Laboratory data

Experiments find that KFe(SO4)2(H2O)4 (at 589 nm, middle principal value) has a refractive index of 1.6.
Experiment gives CdGeAs2 (at 10600 nm, in the basal plane) a refractive index of 3.5.